Laboratory data

According to lab measurements, C (graphite, along c, 288 to 1073 K) has a linear thermal expansion coefficient of 23.8 10⁻⁶/K.
According to lab measurements, PbZr0.95Ti0.05O3 (ceramic, 2 at.% niobia-doped, above the Curie point) has a linear thermal expansion coefficient of 8.8 10⁻⁶/K.